Laboratory data

## SrTiO3 (Pm-3m, cubic perovskite, approximate value)
Experimental results
static permittivity: 270

## Ni(NH4)2(SO4)2(H2O)6 (monoclinic, static (infinite wavelength), along b)
Experimental results
static permittivity: 5.08

## Li2SO4(H2O) (monoclinic, class 2, K11, constant stress, along x axis, 298 K)
Experimental results
static permittivity: 5.6

## PbO
Experimental results
static permittivity: 14

## Ba(Tb0.5Ta0.5)O3 (ceramic, microwave)
Experimental results
static permittivity: 36

## Mg(NH4)2(SO4)2(H2O)6 (along b)
Experimental results
static permittivity: 7.06

## SrS (Fm-3m, polycrystal, NaCl structure, 298 K)
Experimental results
static permittivity: 8.5

## CoO (425 K)
Experimental results
static permittivity: 10.7

## CuBr (F-43m, zincblende, at 3 MHz)
Experimental results
static permittivity: 8

## LaAlO3 (approximate, microwave substrate)
Experimental results
static permittivity: 25

## Si3N4 (ceramic, hot-pressed, microwave radome material)
Experimental results
static permittivity: 8.82

## Ba4.5Sm7.65Nd1.35Ti18O54 (ceramic, at about 3 GHz, 298 K)
Experimental results
static permittivity: 83.6